| Compound | Band gap (eV) |
|---|---|
| cobalt sesquioxide | 1.8 |
| CoBi | 0 |